Experimental results

- Y3Al5O12 (0.9% Nd-doped): microindentation hardness (experimental) 14.5 GPa
- Fe2B (film, boride layer on 38Cr2MoAl steel): microindentation hardness (experimental) 18 GPa
- BP (F-43m, sphalerite, low-temperature form): microindentation hardness (experimental) 37 GPa
- CoO (1163 K): microindentation hardness (experimental) 0.1961 GPa
- AlAs: microindentation hardness (experimental) 4.8 GPa
- Cr2B (0.5 N load, 298 K): microindentation hardness (experimental) 13.2 GPa
- IrB1.15 (298 K): microindentation hardness (experimental) 16.2 GPa
- C (amorphous, film, amorphous carbon, hydrogen-free, ion beam deposited at 750 eV on Ti, vacuum annealed at 590 C): microindentation hardness (experimental) 54 GPa
- WB2: microindentation hardness (experimental) 26 GPa
- Al2O3 (R-3c, sapphire (α), in the basal plane): microindentation hardness (experimental) 22 GPa
- TiC (cubic face-centered): microindentation hardness (experimental) 31 GPa
- Al36.2O54.6Ti9.2 (amorphous, film, as-deposited by electron-beam evaporation): microindentation hardness (experimental) 8.5 GPa
- Fe2B (film, Hμ50 load, boronized diffusion layer on C45 steel): microindentation hardness (experimental) 15 GPa
- HfC (cubic face-centered): microindentation hardness (experimental) 28.5 GPa
- Ni (polycrystal, hot isostatically pressed powder, grain size 25 um): microindentation hardness (experimental) 1 GPa
- GaAs: microindentation hardness (experimental) 7.35 GPa
- MnB4 (298 K): microindentation hardness (experimental) 35.3 GPa
- Ni3B (298 K): microindentation hardness (experimental) 11.7 GPa
- VSi2: microindentation hardness (experimental) 9.6 GPa
- W (Berkovich indenter, 2 N load): microindentation hardness (experimental) 3.72 GPa
- ZrB2: microindentation hardness (experimental) 26 GPa
- Al2O3 (R-3c, corundum, ruby (Cr-doped), observed plane parallel to axis, load 0.49 N): microindentation hardness (experimental) 23.37 GPa
- Cr3C2 (rhombic): microindentation hardness (experimental) 13.3 GPa
- FeSi2 (load 0.5 N, 293 K): microindentation hardness (experimental) 10.74 GPa